SiO2 (amorphous, film, reactively sputtered) was studied experimentally, and its breakdown field equals 3 MV/cm.

As measured, TiO2 (film) is found to have a breakdown field of 1 MV/cm.

SiO2 (amorphous, film, 30 nm thermal oxide on Si, Al electrode negative, at 50 uA leakage) was studied experimentally, and its breakdown field equals 10 MV/cm.

As measured, SiO2 (amorphous, film, electron-beam evaporated, on GaN) is found to have a breakdown field of 1.8 MV/cm.

SiO2 (amorphous, film, deposited from TEOS at 700 C) was studied experimentally, and its breakdown field equals 10 MV/cm.

As measured, GaAs (doping 1e17 cm-3) is found to have a breakdown field of 0.4 MV/cm.

GaN (approximate critical field) was studied experimentally, and its breakdown field equals 3 MV/cm.

GaN (approximate) was studied experimentally, and its breakdown field equals 4 MV/cm.

Si (doping concentration 1e17 cm-3) was studied experimentally, and its breakdown field equals 0.3 MV/cm.

RbBr was studied experimentally, and its breakdown field equals 0.6 MV/cm.

As measured, ZrO2 (film, ALD film, typical best value, definition-dependent (mostly field at 1 uA/cm2 leakage)) is found to have a breakdown field of 1 MV/cm.

AlN (ceramic, >99.6% purity) was studied experimentally, and its breakdown field equals 0.15 MV/cm.

As measured, RbBr (298 K) is found to have a breakdown field of 0.63 MV/cm.

As measured, Al2O3 (amorphous, film, anodic barrier oxide, about 12 nm thick, approximate value) is found to have a breakdown field of 8 MV/cm.

As measured, BeO (ceramic, 99.5 wt% pure) is found to have a breakdown field of 0.1181 MV/cm.

Ga2O3 (film, monoclinic, polycrystalline, rough film from dry thermal oxidation of GaN) was studied experimentally, and its breakdown field equals 0.2 MV/cm.

As measured, Al2O3 is found to have a breakdown field of 0.06 MV/cm.

As measured, Al2O3 (film, anodized film, 30 nm thick, 298 K) is found to have a breakdown field of 7 MV/cm.

HfO2 (film, reactively sputtered, 12 nm thick, Al electrode, annealed 800 C O2) was studied experimentally, and its breakdown field equals 7.9 MV/cm.

As measured, Al2O3 (ceramic, α) is found to have a breakdown field of 0.1 MV/cm.

BaTiO3 (film, flash evaporated film) was studied experimentally, and its breakdown field equals 0.35 MV/cm.

As measured, SiO2 (amorphous, film, high-quality thermal oxide on single-crystal Si) is found to have a breakdown field of 10 MV/cm.

As measured, BaTiO3 (film, polycrystalline) is found to have a breakdown field of 0.8 MV/cm.

As measured, Al2O3 (film, 0.6 um thick) is found to have a breakdown field of 1.5 MV/cm.

Si (diamond, approximate) was studied experimentally, and its breakdown field equals 0.3 MV/cm.

Si3N4 (amorphous, film, atmospheric-pressure CVD at 900 C) was studied experimentally, and its breakdown field equals 10 MV/cm.